LaNi3Cu2 is a metallic conductor, and has no band gap.

CuNb3O8 is known to have a band gap of 1.3 eV.